Laboratory data

- Dy: shear modulus (experimental) 25 GPa
- Ni (polycrystal): shear modulus (experimental) 79 GPa
- CaWO4 (I41/a, scheelite, isotropic average, 298 K): shear modulus (experimental) 37 GPa
- KBr0.765I0.235 (Fm-3m, rock salt, Hill average of single-crystal constants, 300 K): shear modulus (experimental) 7.3 GPa
- Gd (polycrystal, 298 K): shear modulus (experimental) 22 GPa
- Mg2SiO4 (spinel, Voigt-Reuss-Hill average, 298 K): shear modulus (experimental) 119 GPa
- Zr: shear modulus (experimental) 33 GPa
- PbMoO4: shear modulus (experimental) 24 GPa